AsPd₂ has no bandgap: it is a metal. FePd₃ has a bandgap of 0 eV. It is a metal.